{"formula": "CdTe (F-43m, zincblende)", "source": "experimental", "hole mass [m_e]": 0.72}
{"formula": "ZnS (P63mc, wurtzite, in the basal plane)", "source": "experimental", "hole mass [m_e]": 0.5}